Laboratory data

According to lab measurements, AlSb (from infrared measurement, 300 K) has a static permittivity of 11.21. According to lab measurements, RbTiOPO4 (along c) has a static permittivity of 18.54. In the laboratory, ZrO2 (film, anodic oxide film) shows a static permittivity of 24.7. In the laboratory, ZrSiO4 (amorphous) shows a static permittivity of 11.